Experimental results

Researchers measured SiC (ceramic, sintered, dense) and found that its linear thermal expansion coefficient is 4.5 10⁻⁶/K.

When BeO (ceramic, 99.5% BeO commercial dense ceramic) is measured, the linear thermal expansion coefficient is 6 10⁻⁶/K.

Researchers measured MgCr2O4 (298 to 1273 K) and found that its linear thermal expansion coefficient is 7.9 10⁻⁶/K.

Researchers measured Yb (polycrystal, β, 298 K) and found that its linear thermal expansion coefficient is 26.3 10⁻⁶/K.

Researchers measured Ta5Si3 (Nowotny phase, along c, 293 to 1273 K) and found that its linear thermal expansion coefficient is 6.6 10⁻⁶/K.

When Be3Al2Si6O18 (beryl, in the basal plane, 298 K) is measured, the linear thermal expansion coefficient is 1.1 10⁻⁶/K.

Researchers measured Ag2Al (powder, along c, 298 K) and found that its linear thermal expansion coefficient is 21 10⁻⁶/K.

When ZnS (cubic, temperature range uncertain) is measured, the linear thermal expansion coefficient is 7.1 10⁻⁶/K.

Researchers measured Fe0.705Co0.29Mn0.005 (well-annealed alloy, provisional values, 500 K) and found that its linear thermal expansion coefficient is 11 10⁻⁶/K.

Researchers measured Ba2NaNb5O15 (along c, 473 to 523 K) and found that its linear thermal expansion coefficient is 16 10⁻⁶/K.

When PbWO4 (I41/a, PbWO4-I, scheelite type, along c, 100 to 200 K) is measured, the linear thermal expansion coefficient is 22.1 10⁻⁶/K.

When Mo (238 K) is measured, the linear thermal expansion coefficient is 4.8 10⁻⁶/K.

When Al2O3 (ceramic, 99.5% alumina, commercial grade, 298 to 773 K) is measured, the linear thermal expansion coefficient is 7.3 10⁻⁶/K.

When Zr (Hf content below 0.01%, in the basal plane, 673 K) is measured, the linear thermal expansion coefficient is 6.489 10⁻⁶/K.

When Ni (annealed) is measured, the linear thermal expansion coefficient is 13.1 10⁻⁶/K.

Researchers measured LiAlSiO4 (β-eucryptite, hexagonal, 293 to 973 K) and found that its linear thermal expansion coefficient is -8.6 10⁻⁶/K.

When Si (1500 K) is measured, the linear thermal expansion coefficient is 4.556 10⁻⁶/K.

When TaC (Fm-3m, B1, 273 to 373 K) is measured, the linear thermal expansion coefficient is 6.2 10⁻⁶/K.

Researchers measured Co (P63/mmc, hcp, directional average, 293 K) and found that its linear thermal expansion coefficient is 12.8 10⁻⁶/K.

When LaB4 (P4/mbm, UB4 type, mean from 298 K to 773-973 K, in the basal plane) is measured, the linear thermal expansion coefficient is 7.17 10⁻⁶/K.

When NbC0.98 (polycrystal, 298 to 2273 K) is measured, the linear thermal expansion coefficient is 6.35 10⁻⁶/K.

When Ba2Bi0.1Sc0.2Co1.7O6 (oxygen content 6-delta) is measured, the linear thermal expansion coefficient is 17.9 10⁻⁶/K.

When MgO (Fm-3m, periclase, 1273 K) is measured, the linear thermal expansion coefficient is 13.8 10⁻⁶/K.

When Al2O3 (ceramic, mean) is measured, the linear thermal expansion coefficient is 7.74 10⁻⁶/K.